Experimental results

composition, source, melting point [°C]
Y3Al5O12, lab-measured, 1990
PN(NH2)2, lab-measured, 162
CaBr2 (rutile type), lab-measured, 742
"Fe0.56Sb0.44 (P63/mmc, NiAs type, congruent, liquidus maximum, composition approximate)", lab-measured, 1020
HfO2, lab-measured, 2930
La, lab-measured, 920
AgBiTe2 (NaCl (high-temperature) phase), lab-measured, 520
Mg2SnO4 (approximate), lab-measured, 1949
"CoAs3 (Im-3, skutterudite, incongruent, peritectic decomposition temperature)", lab-measured, 960
CaAl2O4 (decomposes), lab-measured, 1600
"ZrO2 (cubic, approximate value)", lab-measured, 2710
Li2WO4, lab-measured, 742